Reported measurements

CuInS2 (film, deposited at 380 C, Cu/In ratio 1.0) | experimental | optical gap 1.45 eV
MgSnO3 (film, direct allowed, spray-deposited from 1:1 Mg:Sn solution, annealed at 500 C, Tauc plot) | experimental | optical gap 3.38 eV
LaCuOSe (film, Mg-doped, degenerate p-type, 40 nm film) | experimental | optical gap 2.8 eV
ZnO (P63mc, powder, wurtzite, direct-gap Tauc extrapolation, diffuse reflectance, 298 K) | experimental | optical gap 3.28 eV
CdO (film, direct, screen-printed film, diffuse reflectance Tauc plot) | experimental | optical gap 2.43 eV
WO3 (amorphous, film, electrodeposited, shortest deposition time (thinnest film), optical absorption) | experimental | optical gap 3.4 eV
Tm2O3 (Ia-3, film, C-form, fundamental absorption edge, films 60-400 nm thick, 298 K) | experimental | optical gap 5.25 eV
Si (amorphous, film, hydrogenated a-Si:H, undoped, Tauc extrapolation) | experimental | optical gap 1.83 eV
TlAsTe2 (amorphous, 300 K) | experimental | optical gap 0.62 eV
CdS (film, hexagonal, direct, 450 nm thick on quartz, transmission, 298 K) | experimental | optical gap 2.4 eV
Ga2O3 | experimental | optical gap 4.8 eV
LiNbO3 (film, sputtered film after thermal annealing, highest value reached, optical absorption edge) | experimental | optical gap 4.4 eV
C60 (fullerene) | experimental | optical gap 1.8 eV
ZnO (P63mc, film, wurtzite, absorption edge, exciton binding energy not added, optical transmittance, 298 K) | experimental | optical gap 3.31 eV
WS2 (monolayer, direct, exfoliated monolayer, photoluminescence gap, photoluminescence) | experimental | optical gap 1.99 eV
SnO2 (film, doped with 1% Ru, spray pyrolysis, optical absorption) | experimental | optical gap 4.1 eV